Experimental results

Researchers measured Ne (solid) and found that its heat of fusion is 0.322 kJ/mol. Researchers measured CaMgSi2O6 and found that its heat of fusion is 128.3 kJ/mol. When I2 is measured, the heat of fusion is 15 kJ/mol. When ZrF4 (monoclinic) is measured, the heat of fusion is 64.22 kJ/mol.